{"formula": "ZrC", "source": "measured", "Vickers hardness [kgf/mm²]": 2560}
{"formula": "TiO2 (film, flame-sprayed coating, mainly anatase, porosity up to 0.05%)", "source": "measured", "Vickers hardness [kgf/mm²]": 1000}
{"formula": "Ti (P63/mmc, polycrystal, α (hcp), annealed, commercial-purity Kroll Ti (about 99.2%), hardened by O and N impurities)", "source": "measured", "Vickers hardness [kgf/mm²]": 180}
{"formula": "PbS (Fm-3m, rock salt)", "source": "measured", "Vickers hardness [kgf/mm²]": 76}
{"formula": "MoSi2", "source": "measured", "Vickers hardness [kgf/mm²]": 876.92}
{"formula": "Al2O3 (ceramic, HV30, cutting tool ceramic, 293 K)", "source": "measured", "Vickers hardness [kgf/mm²]": 2400}
{"formula": "Zr0.92Ho0.08O1.96 (polycrystal, tetragonal, arc-melted, 50 g load, nominal composition)", "source": "measured", "Vickers hardness [kgf/mm²]": 1500}
{"formula": "Al2O3 (ceramic, white cutting-tool ceramic, 1 kg load, 10 s, 293 K)", "source": "measured", "Vickers hardness [kgf/mm²]": 2000}
{"formula": "Si3N4 (P31c, (100) face, α, HV 0.3)", "source": "measured", "Vickers hardness [kgf/mm²]": 2830}
{"formula": "Mo0.9636Os0.0364 (411 K)", "source": "measured", "Vickers hardness [kgf/mm²]": 263}
{"formula": "B4C (load 1 kgf)", "source": "measured", "Vickers hardness [kgf/mm²]": 3160}
{"formula": "MnO (cubic, approximate, inclusion in steel)", "source": "measured", "Vickers hardness [kgf/mm²]": 280}